Values from experiment

According to lab measurements, CrTe (hexagonal pyrrhotite structure, 0 K) has a saturation moment per atom of 1.2 μB.
According to lab measurements, NdFe10Mo2 (I4/mmm, ThMn12 type, 293 K) has a saturation moment per atom of 0.969 μB.
According to lab measurements, GdNi1.05Al0.95 (P-62m, Fe2P type) has a saturation moment per atom of 2.12 μB.
According to lab measurements, Li0.5Fe1.75Ga0.75O4 (quenched from 900 °C, 78 K) has a saturation moment per atom of 0.386 μB.